## Fe2O3 (amorphous, film, sample with Néel temperature 100 K, for Fe)
Experimental results
effective paramagnetic moment: 3 μB